## NiAs (P63/mmc, nickeline)
Experimental results
unit cell: a = 3.619 Å, c = 5.025 Å

## Na3AlP2
Experimental results
unit cell: a = 6.77 Å, b = 13.19 Å, c = 6.08 Å

## VFeSi (hexagonal)
Experimental results
unit cell: a = 6.21 Å, c = 6.74 Å

## Rh2B (Ni2Si type)
Experimental results
unit cell: a = 7.45 Å, b = 5.43 Å, c = 3.99 Å

## Au2Pb (Fd-3m, C15 Cu2Mg type)
Experimental results
unit cell: a = 7.946 Å

## Ca4.3Ce5.7(SiO4)6F(OH) (P63, apatite)
Experimental results
unit cell: a = 9.58 Å, c = 6.98 Å

## Nb0.77Hf0.23 (cubic, annealed at 1000 C and quenched)
Experimental results
unit cell: a = 3.34 Å

## Mg5Si2O10H2 (chondrodite)
Experimental results
unit cell: a = 7.914 Å, b = 4.752 Å, c = 10.35 Å

## CaTiO3 (orthorhombic, Pbnm setting)
Experimental results
unit cell: a = 5.38 Å, b = 5.44 Å, c = 7.639 Å

## Li7IN2 (F-43m, cubic)
Experimental results
unit cell: a = 10.388 Å

## CaO (Fm-3m)
Experimental results
unit cell: a = 4.815 Å

## ZnK4(P3O9)2(H2O)6 (first reported as tetrahydrate, later identified as hexahydrate)
Experimental results
unit cell: a = 12.444 Å, b = 10.978 Å, c = 9.624 Å

## CeNi12B6 (298 K)
Experimental results
unit cell: c = 11.068 Å

## Zn0.98Si0.02O (P63mc, powder, wurtzite, 298 K)
Experimental results
unit cell: a = 3.253 Å

## Mg2SnS4 (orthorhombic)
Experimental results
unit cell: a = 12.93 Å

## Hg16Ni4.08Mg1.92(CO3)12(OH)12(H3O)8(H2O)3 (P63, szymanskiite)
Experimental results
unit cell: a = 17.398 Å, c = 6.008 Å

## In2S3 (film, cubic, Sn-doped, Sn:In 1% in spray solution, 298 K)
Experimental results
unit cell: a = 10.705 Å

## CrSe2 (octahedral coordination)
Experimental results
unit cell: a = 3.399 Å, c = 5.915 Å

## PbBi2S4 (galenobismutite)
Experimental results
unit cell: a = 11.81 Å, b = 14.59 Å, c = 4.08 Å

## CrAl7 (monoclinic)
Experimental results
unit cell: a = 20.47 Å, b = 7.64 Å, c = 25.36 Å

## PbSc0.5Nb0.5O3 (perovskite, pseudocubic, from cell volume per ABO3 formula unit, 298 K)
Experimental results
unit cell: a = 4.083 Å

## Sn (body-centered tetragonal, 293 K)
Experimental results
unit cell: a = 5.831 Å, c = 3.182 Å

## RbIO3 (perovskite, distorted perovskite, multiple cell)
Experimental results
unit cell: a = 9.04 Å, b = 9.04 Å, c = 9.04 Å

## MgNi2 (hP24)
Experimental results
unit cell: a = 4.81 Å

## ZrS (Fm-3m, NaCl type, at 1:1 composition, vacancies on both sublattices)
Experimental results
unit cell: a = 5.24 Å

## ThAl (ThAl type)
Experimental results
unit cell: a = 11.45 Å, b = 4.42 Å, c = 4.19 Å

## FeP2 (oP6)
Experimental results
unit cell: a = 4.99 Å

## Ga2GeO5 (mullite type)
Experimental results
unit cell: a = 7.881 Å, b = 8.157 Å, c = 3.014 Å

## (Y0.96Tb0.02Eu0.02)2O3 (film, cubic, approximate, [111]-oriented film on quartz)
Experimental results
unit cell: a = 10.664 Å

## GaAsO4 (P3121, α-quartz structure, 373 K)
Experimental results
unit cell: a = 4.994 Å, c = 11.361 Å

## Mn3Ni20P6 (Fm-3m, C6Cr23 type)
Experimental results
unit cell: a = 11.085 Å

## TiN0.42 (Fm-3m, rock salt)
Experimental results
unit cell: a = 4.21 Å